GaN (hexagonal, E1, in the basal plane, 298 K) | experimental | zone-centre TO phonon 559 cm⁻¹
AlSb (F-43m, zincblende, 300 K) | experimental | zone-centre TO phonon 317 cm⁻¹
ZnO (P63mc, wurtzite, A1, strain-free) | experimental | zone-centre TO phonon 379 cm⁻¹
SrCl2 (from classical oscillator fit to measured reflectivity, 300 K) | experimental | zone-centre TO phonon 138 cm⁻¹
ZnO (P63mc, wurtzite, A1) | experimental | zone-centre TO phonon 380 cm⁻¹
RbBr | experimental | zone-centre TO phonon 89.3 cm⁻¹
GaAs | experimental | zone-centre TO phonon 268.9 cm⁻¹
CuI (zincblende, 40 K) | experimental | zone-centre TO phonon 133 cm⁻¹
InN (P63mc, wurtzite) | experimental | zone-centre TO phonon 460 cm⁻¹
CdS (wurtzite, A1, along c) | experimental | zone-centre TO phonon 235 cm⁻¹
ZnS0.330Se0.670 (upper of two TO modes) | experimental | zone-centre TO phonon 287.5 cm⁻¹
ZnSe (approximate, undoped, 298 K) | experimental | zone-centre TO phonon 205 cm⁻¹
CdS | experimental | zone-centre TO phonon 240 cm⁻¹
CsF (low temperature) | experimental | zone-centre TO phonon 134 cm⁻¹
SrF2 (Fm-3m, fluorite, 300 K) | experimental | zone-centre TO phonon 213 cm⁻¹
NaCl (Fm-3m, rock-salt, from assignment of second-order Raman spectra) | experimental | zone-centre TO phonon 162 cm⁻¹